Measured properties

formula, source, bulk modulus [GPa]
Cu0.9842Ga0.0158, lab-measured, 134.5
"MnO (Fm-3m, rock salt, isothermal, 296 K)", lab-measured, 145.02
"Mn2SiO4 (isothermal, isotropic average, 500 K)", lab-measured, 123.1
H2O (ice), lab-measured, 9
"Re (Reuss value from single-crystal elastic constants, 298 K)", lab-measured, 366.9
"Mg1.7Fe0.22H0.16SiO4 (ringwoodite (γ, spinel), adiabatic, hydrous, about 1 wt.% H2O, 298 K)", lab-measured, 176
"CaTe (isothermal, 298 K)", lab-measured, 47.4
ThOS, lab-measured, 201
Ne (solid), lab-measured, 1.12
"Fe2SiO4 (adiabatic, 700 K)", lab-measured, 129.3
"AlSb (cubic, from single-crystal elastic constants, 298 K)", lab-measured, 59.3
"TeO2 (tetragonal, adiabatic, Hill average from single-crystal constants, 298 K)", lab-measured, 47.35
Sm0.20Y0.80S, lab-measured, 79.67
Gd (298 K), lab-measured, 37.6
"(Mg0.91Fe0.085)2SiO4 (olivine, adiabatic, Hill average of single-crystal constants, 298 K)", lab-measured, 131.26
"Cs (from single-crystal elastic constants, 78 K)", lab-measured, 2.2